Experimental results

Experiment gives LiNO3 (298 K) a standard entropy of 90 J/(mol K).
Experiment gives SiS2 a standard entropy of 80 J/(mol K).
Experiment gives CrCl3 (hexagonal, 298 K) a standard entropy of 125.5 J/(mol K).
Experiments find that WC (298 K) has a standard entropy of 34.7 J/(mol K).
Experiments find that ZnSO4(H2O)7 (rhombic, 298 K) has a standard entropy of 388.7 J/(mol K).
Experiments find that Al(NO3)3(H2O)6 has a standard entropy of 467.6 J/(mol K).
Experiment gives SrBr2 (298 K) a standard entropy of 135.1 J/(mol K).
Experiments find that Be2SiO4 (298 K) has a standard entropy of 64.5 J/(mol K).
Experiments find that Ca3Fe2Si3O12 (Ia-3d, andradite, 298 K) has a standard entropy of 316.35 J/(mol K).
Experiment gives Ta (298 K) a standard entropy of 41.53 J/(mol K).
Experiments find that Li2ZrO3 (298.15 K) has a standard entropy of 91.63 J/(mol K).
Experiments find that BiBr3 (298 K) has a standard entropy of 182 J/(mol K).
Experiments find that Ga2Te3 (cubic, 298 K) has a standard entropy of 213.4 J/(mol K).
Experiments find that HgSe (α, 298.15 K) has a standard entropy of 93.7 J/(mol K).
Experiments find that MoCl4 (α, 298.15 K) has a standard entropy of 159 J/(mol K).
Experiment gives Ag2O (298 K) a standard entropy of 124 J/(mol K).
Experiments find that PdTe2 (P-3m1, merenskyite, 298.15 K) has a standard entropy of 126.6 J/(mol K).
Experiment gives Ag2Te (orthorhombic, 298 K) a standard entropy of 153.6 J/(mol K).
Experiment gives ZnCO3 (trigonal) a standard entropy of 82 J/(mol K).
Experiment gives MoSi2 (298 K) a standard entropy of 65.1 J/(mol K).
Experiments find that Sn (β, white, 298 K) has a standard entropy of 51.55 J/(mol K).
Experiments find that B (298.15 K) has a standard entropy of 5.84 J/(mol K).
Experiments find that Ti (α, 298 K) has a standard entropy of 30.65 J/(mol K).
Experiment gives BaI2 (Pnma, 298 K) a standard entropy of 167.4 J/(mol K).
Experiments find that HfBr4 (298.15 K) has a standard entropy of 238.5 J/(mol K).
Experiment gives Yb (298 K) a standard entropy of 59.81 J/(mol K).
Experiments find that Li (298 K) has a standard entropy of 29.28 J/(mol K).
Experiments find that NbC0.97 (disordered carbon vacancies, 298.18 K) has a standard entropy of 35.07 J/(mol K).
Experiments find that Ce2O3 (298 K) has a standard entropy of 151 J/(mol K).
Experiments find that In2Te3 (298 K) has a standard entropy of 238.6 J/(mol K).
Experiments find that Ti5Si3 (298 K) has a standard entropy of 217.99 J/(mol K).
Experiment gives Th(NO3)4(H2O)5 (298 K) a standard entropy of 543.1 J/(mol K).